Laboratory data

| formula | resistivity [μΩ cm], lab-measured |
|---|---|
| Fe (pure, annealed, 293 K) | 9.7 |
| Cu (150 K) | 0.7 |
| Al (373 K) | 3.5 |
| W (bcc, 293 K) | 5.3 |